GaSe (15R) | lab-measured | unit cell a = 3.75 Å, c = 119.55 Å
Fe0.885S (pyrrhotite, defect niccolite) | lab-measured | unit cell a = 3.44 Å, c = 5.71 Å
Ni(OH)1.5Br0.5 (P-3m1, C6 type) | lab-measured | unit cell a = 3.18 Å, c = 5.8 Å
Ca6Al12Si12O48(H2O)30 (powder, zeolite A, calcium ion exchanged) | lab-measured | unit cell a = 12.26 Å
Cs2Au2Cd2S4 (orthorhombic) | lab-measured | unit cell a = 6.58 Å, b = 14.05 Å, c = 6.04 Å
AuCd (β', oP4) | lab-measured | unit cell a = 4.76 Å
CuDy3GeSe7 (hexagonal) | lab-measured | unit cell a = 10.25 Å, c = 6.03 Å
Ba7.96Ga15.94Sn30.06 (I-43m, type-VIII clathrate, n-type, Sn flux, 300 K) | lab-measured | unit cell a = 11.59 Å
ZnS (F-43m, sphalerite, natural mineral, under 0.1% Fe) | lab-measured | unit cell a = 5.41 Å
Mn2SnS4 (orthorhombic) | lab-measured | unit cell c = 3.67 Å
(Na(H2O)2)0.25MoO3 (powder, orthorhombic, Ammm setting) | lab-measured | unit cell a = 3.88 Å, b = 19.09 Å, c = 3.73 Å
Ta5Si3 (β, Cr5Si3 type (T1)) | lab-measured | unit cell a = 9.88 Å, c = 5.06 Å
HgHPO4 (triclinic) | lab-measured | unit cell a = 6.29 Å, b = 7.31 Å, c = 7.28 Å
Na2B4O6(OH)2 | lab-measured | unit cell a = 8.54 Å, b = 10.26 Å, c = 14.55 Å
TiN (Fm-3m, rock-salt (NaCl type), 298 K) | lab-measured | unit cell a = 4.24 Å
ZrW2O8 (cubic, 200 K) | lab-measured | unit cell a = 9.16 Å
Fe2(SO4)3(H2O)9 (coquimbite) | lab-measured | unit cell a = 10.92 Å, c = 17.08 Å
LaCrO3 (cubic, 1500 K) | lab-measured | unit cell a = 3.92 Å
Ni10P3Sn (as-cast multiphase sample) | lab-measured | unit cell c = 9.63 Å
K2SrFe(NO2)6 | lab-measured | unit cell a = 10.32 Å
CdFe2O4 (Fd-3m, spinel) | lab-measured | unit cell a = 8.71 Å
NaNO3 (nitratine) | lab-measured | unit cell a = 5.07 Å, c = 16.81 Å
BaFe12O19 (M-type hexaferrite) | lab-measured | unit cell a = 5.89 Å, c = 23.18 Å
TiC0.921 (Fm-3m, NaCl type) | lab-measured | unit cell a = 4.32 Å